Q: What core-level binding energy has been measured for Hf (3p1/2, for Hf)?
A: 2365 eV.

Q: What core-level binding energy has been measured for Li4GeS4 (powder, S 2p1/2, non-bridging sulfur, for S)?
A: 162 eV.

Task: give the experimental result for ZrO2 (1s, C 1s = 284.6 eV reference, for O).
Answer: core-level binding energy 529.9 eV

Task: give the experimental result for As40Se45Sb15 (amorphous, film, Sb 4d, after laser illumination, for Sb).
Answer: core-level binding energy 33.72 eV

Q: What core-level binding energy has been measured for Na2SeO3 (3p1/2, for Se)?
A: 170 eV.

Q: What core-level binding energy has been measured for SeO2 (3d5/2, for Se)?
A: 59.4 eV.

Task: give the experimental result for Mo2S3 (3d5/2, for Mo).
Answer: core-level binding energy 228.7 eV

Task: give the experimental result for Tl (4d3/2, for Tl).
Answer: core-level binding energy 405.8 eV

Task: give the experimental result for In (3d3/2, for In).
Answer: core-level binding energy 451.4 eV

Q: What core-level binding energy has been measured for Mn3B4 (powder, B 1s, C 1s reference at 284 eV, for B)?
A: 187.8 eV.

Q: What core-level binding energy has been measured for B(OH)3 (O 1s, average of database entries, for O)?
A: 533.4 eV.

Q: What core-level binding energy has been measured for BaCO3 (3d5/2, carbonate formed on metal, for Ba)?
A: 780.7 eV.